Reported measurements

In the laboratory, Bi (enthalpy of atomization at 298 K, 298 K) shows a cohesive energy of 207.1 kJ/mol.

In the laboratory, Ru (sublimation enthalpy) shows a cohesive energy of 650 kJ/mol.

According to lab measurements, Tl (standard sublimation enthalpy, 298 K) has a cohesive energy of 182.2 kJ/mol.

According to lab measurements, Sr (enthalpy of formation of gaseous atoms at 298 K, 298 K) has a cohesive energy of 164 kJ/mol.